According to lab measurements, Re (enthalpy of atomization at 298 K, 298 K) has a cohesive energy of 791 kJ/mol.

According to lab measurements, Ti (sublimation enthalpy at 298.15 K, 298 K) has a cohesive energy of 470 kJ/mol.